{"formula": "LaCu3Fe4O12", "source": "experimental", "magnetic order": "antiferromagnetic"}
{"formula": "NdRh2Si2 (I4/mmm, ThCr2Si2 type)", "source": "experimental", "magnetic order": "antiferromagnetic"}
{"formula": "La2CuO4 (K2NiF4 type, stoichiometric, insulating)", "source": "experimental", "magnetic order": "antiferromagnetic"}
{"formula": "BaFe2As2 (collinear (stripe) order, wavevector (0,1)pi)", "source": "experimental", "magnetic order": "antiferromagnetic"}
{"formula": "Mn3O4 (film, electrodeposited, Zn-containing film with Mn/(Zn+Mn) = 0.95)", "source": "experimental", "magnetic order": "ferrimagnetic"}
{"formula": "LuFe6Ge6", "source": "experimental", "magnetic order": "antiferromagnetic"}
{"formula": "Mn0.25TaS2 (4.2 K)", "source": "experimental", "magnetic order": "ferromagnetic"}
{"formula": "ErNi2B2C (incommensurate spin density wave)", "source": "experimental", "magnetic order": "antiferromagnetic"}
{"formula": "Ag2NiO2", "source": "experimental", "magnetic order": "antiferromagnetic"}
{"formula": "Ca2MnWO6 (B-site ordered perovskite)", "source": "experimental", "magnetic order": "antiferromagnetic"}
{"formula": "CePt3Si (P4mm, tetragonal, coexists with superconductivity)", "source": "experimental", "magnetic order": "antiferromagnetic"}
{"formula": "YCo3CuB", "source": "experimental", "magnetic order": "ferromagnetic"}